OsS₂ (Eg = 2.0 eV) is a semiconductor.

OsV₃ is metallic, so its band gap is 0 eV.

OsSbS's band gap is around 1.2 eV.

YbOs₄Sb₁₂ is a metal (Eg = 0 eV).

PrOs₄P₁₂ is a metal, with no band gap.

OsW₂ is metallic, so its band gap is 0 eV.

For Os₂Si₃, Eg = 2.3 eV.

OsP₄ is a narrow-gap material whose band gap is around 0.4 eV.

For CdSnO₃, Eg = 3.0 eV.

Bi₂InTaO₇ exhibits a band gap of 2.81 eV.